Laboratory data

Researchers measured ZnTe (F-43m, zincblende, direct, 1.6 K) and found that its band gap is 2.39 eV. When KF is measured, the band gap is 10.5 eV. Researchers measured CuGaSe2 (I-42d, chalcopyrite, 20 K) and found that its band gap is 1.73 eV. Researchers measured GaN (direct) and found that its band gap is 3.44 eV. When Pt0.97S2 (P-3m1, indirect, optical) is measured, the band gap is 0.95 eV. Researchers measured ZnSe (P63mc, wurtzite, direct, light polarized normal to c axis, photoconductivity, 300 K) and found that its band gap is 2.79 eV. Researchers measured GaAs (direct, 300 K) and found that its band gap is 1.44 eV. Researchers measured ZnS (cubic) and found that its band gap is 3.83 eV. Researchers measured AgI (from conductivity slope or optical absorption edge, not stated which, 298 K) and found that its band gap is 2.8 eV. When TiO2 (film, polycrystalline, chemical bath deposited, 2.5 M precursors) is measured, the band gap is 3.33 eV. Researchers measured ZnS (P63mc, wurtzite, direct) and found that its band gap is 3.7 eV. When Ga2O3 (β) is measured, the band gap is 4.8 eV. Researchers measured CuI and found that its band gap is 3.0 eV. Researchers measured CuAlS2 (I-42d, chalcopyrite) and found that its band gap is 3.35 eV. When GaN (P63mc, wurtzite, direct, absorption, 20 K) is measured, the band gap is 3.46 eV. When SiO2 (amorphous, film, thermally grown oxide on Si, approximate value, O1s photoelectron energy loss) is measured, the band gap is 8.9 eV. When LiNbO3 (R3c, trigonal) is measured, the band gap is 4.2 eV. Researchers measured SiC (P63mc, 6H, 300 K) and found that its band gap is 2.86 eV. When In2O3 (indirect, optical absorption) is measured, the band gap is 2.72 eV. Researchers measured AgAlS2 (I-42d, chalcopyrite) and found that its band gap is 3.13 eV. When CdTe (film, electrodeposited) is measured, the band gap is 1.45 eV. When GaN (F-43m, zincblende, direct, 0 K) is measured, the band gap is 3.3 eV. When Si (film, indirect, polycrystalline HWCVD film, 95% crystalline, 0.47 at.% H, optical absorption) is measured, the band gap is 1.1 eV. When InP (direct) is measured, the band gap is 1.42 eV.